Experimental results

Fe2(SO4)3 (at 589 nm, greatest principal value, 298 K) | measured | refractive index 1.818
TlCl (at 589 nm, cubic) | measured | refractive index 2.247
PbCrO4 (P21/c, at 671 nm, crocoite, Li light, middle principal value) | measured | refractive index 2.36
Ce (at 435.8 nm, in vacuum) | measured | refractive index 1.41
(NH4)2Ca2(SO4)3 (at 589 nm, only one index listed) | measured | refractive index 1.532
Cu3(CO3)2(OH)2 (at 589 nm, greatest principal value) | measured | refractive index 1.836
BN (at 589 nm, 3-coordinated, mean over crystal directions) | measured | refractive index 1.952
Na0.935Ca0.045K0.02Al1.045Si2.955O8 (at 589 nm, albite, natural, greatest principal value) | measured | refractive index 1.5392
InSb (at 3000 nm) | measured | refractive index 4.026
(NH4NO3)2(NH4)2SO4 (least principal value) | measured | refractive index 1.519
Pb7Ca2Al12Si36O99(H2O)32 (Amm2, at 589 nm, maricopaite, least principal value) | measured | refractive index 1.56
Mn4AsSi3O12(OH) (at 589 nm, tiragolloite) | measured | refractive index 1.751